Reported measurements

FeN0.111 (austenite (fcc), vs α-Fe at RT; Fe with no N in first or second shell; ordered-structure fit, for Fe) | measured | isomer shift -0.11 mm/s